Experimental results

Li (Im-3m, bcc, 298 K) was studied experimentally, and its density equals 0.53 g/cm³. PbCl2 (cotunnite) was studied experimentally, and its density equals 6 g/cm³. MnTa2O6 (tantalite) was studied experimentally, and its density equals 8.1 g/cm³. As measured, Ba(AlO(OH)2)2 (Pbca, α) is found to have a density of 3.3 g/cm³. Sr3Ga3N5 (triclinic) was studied experimentally, and its density equals 5.3 g/cm³. As measured, AgBiS2 (516 K) is found to have a density of 6.9 g/cm³. As measured, Al2SiO5 (Pnnm, andalusite) is found to have a density of 3.1 g/cm³. As measured, Mg2Si (Fm-3m, antifluorite, theoretical (fully dense) density) is found to have a density of 2 g/cm³. As measured, Pb(AsO3)2 (hexagonal, 288 K) is found to have a density of 6.4 g/cm³. Bi4S3 (R-3m, ikunolite) was studied experimentally, and its density equals 8 g/cm³. As measured, Na0.38Ca0.612K0.008Al1.612Si2.388O8 (labradorite, natural) is found to have a density of 2.7 g/cm³. Mg3Si2O5(OH)4 (Cm, antigorite) was studied experimentally, and its density equals 2.6 g/cm³. CdIn2Te4 (I-4, defect chalcopyrite) was studied experimentally, and its density equals 5.9 g/cm³. Pb9Sb8S21 (semseyite) was studied experimentally, and its density equals 6.1 g/cm³. CaF2 (Eu-doped) was studied experimentally, and its density equals 3.2 g/cm³. As measured, BeSO4(H2O)4 (printed as specific gravity, 283 K) is found to have a density of 1.7 g/cm³. As measured, Re is found to have a density of 21 g/cm³. PbFe3(PO4)(SO4)(OH)6 (corkite, calculated from lattice parameters) was studied experimentally, and its density equals 4.3 g/cm³. As measured, ZnAl2S4 (Fd-3m, spinel, experimental density) is found to have a density of 3.2 g/cm³. K2Mg(SO4)2(H2O)6 (P21/c, picromerite, 293 K) was studied experimentally, and its density equals 2 g/cm³. Ca (fcc, 293 K) was studied experimentally, and its density equals 1.5 g/cm³. La (hcp) was studied experimentally, and its density equals 6.2 g/cm³. As measured, WOCl2 (monoclinic) is found to have a density of 5.9 g/cm³. As measured, SmH3 (hexagonal) is found to have a density of 6.1 g/cm³.